Values from experiment

compound, source, static permittivity
"Al2O3 (ceramic, 99% alumina, at 1 MHz)", lab-measured, 9.9